Table 9. Band gap of some solids
Material	Eg (eV)
Ce3Sn	0
CeSi	0
CeIr5	0
CeRu4P12	0.08
Ce2CoIn8	0
CeRhSn	0